| composition | melting point [°C], experimental |
|---|---|
| YbCl2 | 720 |
| HClO4(H2O)3.5 (α) | -33.5 |
| CaCl2(H2O)6 | 28.5 |
| AgInS2 | 850 |
| In0.53Ga0.47As (F-43m, zincblende, approximate) | 1100 |
| AgCl | 458 |
| BCl3 | -107.8 |
| Ni0.939Si0.061 | 1399 |
| RbBi2Cl7 | 202 |
| Cd3Bi10S18 (incongruent) | 817 |
| WC | 2871 |
| Nb3B4 (orthorhombic) | 2935 |